Measured properties

Experiment gives C (graphite, 298 K) a heat capacity of 9 J/(mol K). Experiment gives Mg (mean over 0-100 °C, 273 to 373 K) a heat capacity of 24.8 J/(mol K).